| composition | refractive index, measured |
|---|---|
| KH2PO4 (at 577 nm, tetragonal, along c, 473 K) | 1.4647 |
| FeO(OH) (at 589 nm, lepidocrocite, greatest principal value) | 2.51 |
| GaSb (at 206.6 nm, 300 K) | 0.935 |
| CaCO3 (Pnma, at 656 nm, aragonite, least principal value) | 1.5282 |
| Pb3(CO3)2(OH)2 (powder, pigment, single average value) | 2 |
| CaSnSiO5 (at 589 nm, malayite, greatest principal value) | 1.799 |
| Y3Fe5O12 (at 1310 nm, garnet) | 2.2 |
| SiO (at 632.8 nm) | 1.965 |
| Sb2Se3 (at 633 nm, crystalline state) | 5.132 |
| Si3N4 (amorphous, film, stoichiometric or near-stoichiometric) | 2 |
| Li(N2H5)BeF4 (at 468 nm, greatest principal value) | 1.4114 |
| SnO2 (at 589 nm, cassiterite) | 1.9968 |
| AgI (at 589 nm, iodyrite, greatest principal value) | 2.22 |
| ZnFe2(SO4)4(H2O)14 (at 589 nm, middle principal value) | 1.568 |
| Ca2Mg5Si8O22(OH)2 (at 589 nm, tremolite, middle principal value) | 1.612 |
| BeAlSiO4(OH) (at 589 nm, euclase, greatest principal value) | 1.672 |
| Li2SiO3 (greatest principal value) | 1.604 |
| Ge (at 2554 nm, 297 K) | 4.0623 |
| Al2O3 (R-3c, at 589 nm, corundum, mean refractive index) | 1.76 |
| AgCl (at 589 nm) | 2.0611 |
| (NH4)2(UO2)2(AsO4)2(H2O)8 (at 589 nm, along c) | 1.601 |
| K2Co(SO4)2(H2O)6 (at 656 nm, monoclinic, greatest principal value) | 1.4977 |
| Mn3(AsO4)(OH)3(H2O) (at 589 nm, hemafibrite, greatest principal value) | 1.93 |
| Si3N4 (film, buried layer by nitrogen implantation) | 2.03 |